compound & method & thermal conductivity [W/(m K)] \\
\hline
Si (film, polycrystalline, LPCVD 525 C recrystallized, 1 um thick, undoped, 300 K) & experiment & 22 \\